Measured properties

BaSi2 (Pnma, orthorhombic, for Ba-Si) by measurement -> bond length 3.39 Å